Reported measurements

composition	Debye temperature (measured) [K]
Al (fitted near half the Debye temperature, calorimetric)	380
W (Im-3m, A2 (bcc), low-temperature limit, calorimetric)	396
KCl (Fm-3m, NaCl structure, from elastic constants, elastic)	224
ZnSe (cubic)	270
Eu8Ga16Ge30 (type-I clathrate, calorimetric)	300
Y2O3	451
Ni74.75Al25.25 (Pm-3m, Cu3Au type, from fit over 10 to 15 K, calorimetric)	462
K (Im-3m, bcc, 0 K)	89.4